Reported measurements

According to lab measurements, TmBa2Cu3O7 (oxygen content approximate) has a superconducting temperature of 92.5 K.

In the laboratory, Ta0.335Nb0.335Y0.074Mo0.036Zr0.11Ti0.11 (Im-3m, bcc) shows a superconducting temperature of 7.6 K.

In the laboratory, MoGe0.7 shows a superconducting temperature of 1.2 K.

According to lab measurements, Lu1.2Mo6Se8 (R-3, Chevrel) has a superconducting temperature of 6.2 K.

In the laboratory, V3Si0.2Ge0.8 shows a superconducting temperature of 6.1 K.

In the laboratory, ZrRe6 shows a superconducting temperature of 7.4 K.

According to lab measurements, V3Si0.6Ge0.4 (Pm-3n, Cr3Si type) has a superconducting temperature of 8.7 K.

In the laboratory, Pr0.89LaCe0.11CuO4 (oxygen-reduced crystal) shows a superconducting temperature of 26 K.

In the laboratory, Bi2Sr2CaCu2O8 (Bi-2212, with excess oxygen, nominal formula) shows a superconducting temperature of 80 K.

In the laboratory, Tl0.58Rb0.42Fe1.72Se2 shows a superconducting temperature of 32 K.

In the laboratory, AgIn2 (I4/mcm, C16, approximate value) shows a superconducting temperature of 2.4 K.

In the laboratory, PbMo6.2S8 (rhombohedral Chevrel phase, true composition probably nearer PbMo6S8) shows a superconducting temperature of 12 K.

In the laboratory, YBa2Cu3O7 (polycrystal, single-phase, by extrapolation) shows a superconducting temperature of 92.5 K.

According to lab measurements, K3C60 (fullerene) has a superconducting temperature of 18 K.

In the laboratory, V3Si (residual resistivity ratio 8) shows a superconducting temperature of 16.1 K.

In the laboratory, Ba24Ge100 (P4132) shows a superconducting temperature of 0.24 K.